[experimental] LiCl (from measurements near half the Debye temperature): Debye temperature = 420 K
[experimental] In (limit at 0 K, calorimetric): Debye temperature = 109 K
[experimental] Cs (fit at T near theta/2, calorimetric): Debye temperature = 45 K
[experimental] Ca (low-temperature limit, calorimetric): Debye temperature = 230 K
[experimental] Cu (calorimetric, 15.59 K): Debye temperature = 326.3 K
[experimental] Zr (mostly from very low temperature heat capacity, calorimetric): Debye temperature = 291 K
[experimental] Sr (Fm-3m, fcc): Debye temperature = 147 K
[experimental] Sn (Fd-3m, grey, fit where heat capacity is half the Dulong-Petit value, calorimetric): Debye temperature = 260 K
[experimental] Al (T = 0 limit, fixed volume, electronic part subtracted, calorimetric, 0 K): Debye temperature = 428 K
[experimental] H2 (P63/mmc, hcp, 75% ortho-H2, near zero pressure, elastic, 4.2 K): Debye temperature = 111 K
[experimental] RhSc (Pm-3m, CsCl type, extrapolated to 0 K, calorimetric): Debye temperature = 409 K
[experimental] Cd (calorimetric): Debye temperature = 165 K
[experimental] FeS2 (Pa-3, pyrite, best fit of Debye curve to heat capacity over the range, calorimetric, 22 to 57 K): Debye temperature = 645 K
[experimental] BaPt4Ge12 (Im-3, filled skutterudite, calorimetric): Debye temperature = 247 K
[experimental] Ta (Debye fit near T = 0.3 theta, calorimetric): Debye temperature = 230 K
[experimental] Mn2B (calorimetric): Debye temperature = 320 K
[experimental] Pd81Si19 (amorphous): Debye temperature = 246.3 K
[experimental] HfNbTaTiZr (Im-3m, bcc, calorimetric): Debye temperature = 212 K
[experimental] Ag (from data near half the Debye temperature, calorimetric): Debye temperature = 220 K
[experimental] I (fit to heat capacity over a wide temperature range, pre-1926 data, calorimetric): Debye temperature = 106 K
[experimental] C (Fd-3m, diamond): Debye temperature = 1900 K
[experimental] Ag (from Debye function at the stated temperature, calorimetric, 74.56 K): Debye temperature = 217 K
[experimental] Ag (from sound speed, elastic): Debye temperature = 216 K
[experimental] Si (Fd-3m, diamond): Debye temperature = 643 K
[experimental] Fe (calorimetric): Debye temperature = 453 K
[experimental] Ga (orthorhombic): Debye temperature = 325 K
[experimental] Er (P63/mmc, hcp, diffraction, 298 K): Debye temperature = 182 K
[experimental] KCl (elastic): Debye temperature = 237.1 K
[experimental] Ag (from low-temperature T^3 specific heat, calorimetric): Debye temperature = 212 K
[experimental] Pd (at T about half the Debye temperature, calorimetric): Debye temperature = 275 K
[experimental] Nb3Ir (A15): Debye temperature = 409 K
[experimental] WC (hexagonal, computed per mole of metal atoms only, calorimetric): Debye temperature = 493 K